Reported measurements

- NdCo2B2: magnetic order (experimental) ferromagnetic
- Cr (bcc, sinusoidally modulated moments): magnetic order (experimental) antiferromagnetic
- YbFeO3 (Pnma, canted, weak ferromagnetism): magnetic order (experimental) antiferromagnetic
- Fe2O3 (R-3c, α, haematite, below Morin transition at 260 K; weakly ferromagnetic above): magnetic order (experimental) antiferromagnetic
- La2CuO4 (undoped, slightly oxygen deficient): magnetic order (experimental) antiferromagnetic
- RbFe3(SO4)2(OH)6 (R-3m, jarosite): magnetic order (experimental) antiferromagnetic
- Pb2FeReO6 (I4/m, tetragonal double perovskite): magnetic order (experimental) ferrimagnetic
- La0.5Ba0.5CoO2.95 (ceramic, perovskite): magnetic order (experimental) ferromagnetic
- FeCo (Pm-3m, L2_0, atomically ordered): magnetic order (experimental) ferromagnetic
- NiO (R-3m): magnetic order (experimental) antiferromagnetic
- Fe2TeO6 (P42/mnm, trirutile, 4.2 K): magnetic order (experimental) antiferromagnetic
- Ce3Al11 (La3Al11 type, modulated phase below 3.2 K; ferromagnetic between 3.2 and 6.2 K): magnetic order (experimental) antiferromagnetic
- Gd2Co14BH3.1: magnetic order (experimental) ferrimagnetic
- EuOs4As12 (Im-3, filled skutterudite): magnetic order (experimental) ferromagnetic
- NiF2 (P42/mnm, rutile, two-sublattice, corner and centre spins antiparallel): magnetic order (experimental) antiferromagnetic
- Mn3Si (cubic, complicated antiferromagnetic structure): magnetic order (experimental) antiferromagnetic